Reported measurements

## Li4MnSn2Se7 (monoclinic)
Measured results
monoclinic angle β: 93.43 °

## Eu2(WO4)3 (monoclinic)
Measured results
monoclinic angle β: 109.63 °

## LiAlAs2O7 (monoclinic)
Measured results
monoclinic angle β: 104.13 °

## Rb8Ta6O19(H2O)4 (monoclinic)
Measured results
monoclinic angle β: 90.734 °